InAs (ZnS structure, 4 K) by measurement -> zone-centre TO phonon 218 cm⁻¹
CdS0.54Se0.46 (A1, upper of two modes, along c) by measurement -> zone-centre TO phonon 249.2 cm⁻¹
GaAs (film, sputtered film on GaAs (001), 298 K) by measurement -> zone-centre TO phonon 266 cm⁻¹
ZnO (film, E1, film over-coated with a-Si:H at 200 C) by measurement -> zone-centre TO phonon 408.12 cm⁻¹